Measurements on P (orthorhombic, to As-type rhombohedral, approximate, 613 K) yield a transition pressure of 4 GPa. Measurements on Si (Fd-3m, cubic diamond (Si I), to metallic beta-Sn structure (Si II), on compression, nearly hydrostatic, 298 K) yield a transition pressure of 11.3 GPa.